composition	band gap (experimental) [eV]
PbS (Fm-3m, face-centred cubic, 298 K)	0.4
Si (indirect, T approaching 0 K, 0 K)	1.2
CdSe (hexagonal, bulk, low temperature)	1.8
CaF2 (bulk)	12.1
ZnS (β, cubic, direct)	3.6
InAs (direct, 0 K)	0.4
GaP (F-43m, zincblende, 300 K)	2.3
Ag2Se (β, orthorhombic, bulk)	0.1
Pb3Nb2O8	2.7
Sr2Nb2O7 (indirect, with tail to 3.4 eV, photoelectrolysis quantum efficiency)	3.9
Ba3SiSe5 (orthorhombic)	2.6
InAs (zero-Al end of LPE InAlAsSb series on InAs, 298 K)	0.4
Cd0.291Hg0.709Se (F-43m, zincblende, extrapolated from temperature dependence of band-to-band emission, photoluminescence, 4.2 K)	0.3
WO3	2.8
CsCdCeSe3 (orthorhombic)	2.4
CrSi2 (P6222, C40, thermal gap, resistivity)	0.3
CdTe (F-43m, zincblende, E(Γ6) - E(Γ8), 4.2 K)	1.6
SiC (R3m, 15R, indirect)	3.0
TiO2 (P42/mnm, rutile, direct)	3.1
NiO	3.5
AlSb (F-43m, zincblende, indirect, X valley, 300 K)	1.6
Cu2ZnSnSe4 (approximate value, photoluminescence, 298 K)	1.0
NaF (Fm-3m, NaCl structure, approximate value)	12.0
CsSb (P212121)	0.6
Pb4(BO3)2SO4	3.6
Ag2HgSnS4 (orthorhombic, 298 K)	1.4
Ga2Te3 (F-43m, sphalerite, approximate, 298 K)	1.0
In0.52Al0.48As (direct, 298 K)	1.5
AgI (F-43m, zincblende)	2.8
Ga2O3	4.3
Ga0.24In0.76As0.58P0.42 (n-type layer lattice matched to InP)	1.0
CdSe (direct)	1.8